TlI (Pm-3m, at 650 nm, CsCl type, approximate) by measurement -> refractive index 2.7
K3MoOS3Cl (at 1320 nm, orthorhombic, least principal value) by measurement -> refractive index 1.8
MnFe2(PO4)2(OH)2(H2O)8 (P-1, at 589 nm, laueite, greatest principal value) by measurement -> refractive index 1.7
K2SO4 (at 589 nm, orthorhombic, least principal value, 298 K) by measurement -> refractive index 1.5
LiIO3 (at 1060 nm, along c) by measurement -> refractive index 1.7
Ge (infrared, rounded) by measurement -> refractive index 4
KI (at 1083 nm) by measurement -> refractive index 1.6
CdS (at 1400 nm, in the basal plane, 298 K) by measurement -> refractive index 2.3